According to lab measurements, UO2(NO3)2 (298 K) has a formation enthalpy of -1377 kJ/mol.
In the laboratory, HfO2 (P21/c, monoclinic) shows a formation enthalpy of -1144 kJ/mol.
According to lab measurements, UOCl (298.15 K) has a formation enthalpy of -833.9 kJ/mol.
According to lab measurements, AlN (P63mc, wurtzite, 300 K) has a formation enthalpy of -318.4 kJ/mol.
In the laboratory, N2H6(ClO4)2 (solid) shows a formation enthalpy of -293 kJ/mol.
According to lab measurements, KBr (298.15 K) has a formation enthalpy of -393.33 kJ/mol.
In the laboratory, GeSe (298.15 K) shows a formation enthalpy of -50.3 kJ/mol.
In the laboratory, PBr5 (298.15 K) shows a formation enthalpy of -269.9 kJ/mol.